Measured properties

- CaFe2O4 (incongruent, in air): melting point (lab-measured) 1216 °C